Reported measurements

Q: What formation enthalpy has been measured for Gd(NO3)3(H2O)4 (tetrahydrate)?
A: -2459.4 kJ/mol.